compound	diffusion prefactor D0 (experimental) [cm²/s]
InAs (for Mg, 873 to 1173 K)	1.98e-06
AgCl (for Cl, 573 to 673 K)	133
Cr0.477Ni0.523 (polycrystal, for Fe, 1286 to 1536 K)	1.8
Cu (for Co, 973 to 1223 K)	5.7
KI (for K, 730 to 950 K)	1e-05
Ni (Fm-3m, fcc, for Mg, 1273 to 1573 K)	0.44
Ag (for Ne)	2.3
W (Im-3m, bcc, self-diffusion, for W)	1.9
CoSi2 (polycrystal, for B, 673 to 1073 K)	0.004
Nb0.26U0.74 (interdiffusion, for Nb-U, 1165 to 1398 K)	0.82
Fe0.847Si0.153 (for Fe, 1013 to 1373 K)	2.1
Ni (for Cu, 1080 to 1613 K)	0.61
Zr (Im-3m, polycrystal, β, higher-energy term of two listed, for Mo, 1173 to 1908 K)	2.6
Nb (for Zr)	2.2
GaAs (for Zn)	97
Sn (self-diffusion, atmospheric pressure, for Sn, along a, 433.6 to 499 K)	9.1